{"formula": "CsBr (Pm-3m, (100) face, CsCl type, bulk value)", "source": "measured", "microindentation hardness [kgf/mm²]": 21}